Experimental results

Measurements on K2MoO4 yield a melting point of 925 °C.
By experiment, one obtains for ScB2 (congruent, from assessed provisional phase diagram) a melting point of 2250 °C.
By experiment, one obtains for HgI2 a melting point of 252 °C.
By experiment, one obtains for Lu (P63/mmc, hcp) a melting point of 1652 °C.